Sr0.6Ba0.4Nb2O6 (at 632.8 nm, bulk reference value, along c) | measured | refractive index 2.27